## TlBa2CaCu2O7 (P4/mmm, nominal oxygen content)
Lab-measured results
superconducting temperature: 103 K

## YBa2Cu3O7 (approximate, oxygen content about 7)
Lab-measured results
superconducting temperature: 92 K

## Nb0.4Ta0.6C (Fm-3m, NaCl type)
Lab-measured results
superconducting temperature: 12 K

## CeCu2Si2 (approximate value)
Lab-measured results
superconducting temperature: 0.65 K

## Nd1.85Ce0.15CuO3.96 (n-type, annealed in reducing atmosphere)
Lab-measured results
superconducting temperature: 24 K

## IrNb3 (Pm-3n, Cr3Si type)
Lab-measured results
superconducting temperature: 1.7 K

## NbC0.98
Lab-measured results
superconducting temperature: 11 K

## K0.33WO3 (potassium bronze)
Lab-measured results
superconducting temperature: 6 K

## BaPb0.75Bi0.25O3 (E21, cubic perovskite, approximate)
Lab-measured results
superconducting temperature: 12 K

## Bi2Sr2CaCu2O8 (Bi2212, onset)
Lab-measured results
superconducting temperature: 94 K

## Bi2Sr2CaCu2O8 (film, Bi-2212, onset, highly textured film on SrTiO3)
Lab-measured results
superconducting temperature: 83 K

## Tl2Ba2CaCu2O8 (Tl-2212, oxygen content nominal)
Lab-measured results
superconducting temperature: 110 K

## Ti0.7Nb0.3 (Im-3m, bcc)
Lab-measured results
superconducting temperature: 7.2 K

## Nb3Ag
Lab-measured results
superconducting temperature: 8.3 K

## B4ErRh4 (oC108 (B4LuRh4 type))
Lab-measured results
superconducting temperature: 4.3 K

## AuIn2
Lab-measured results
superconducting temperature: 0.21 K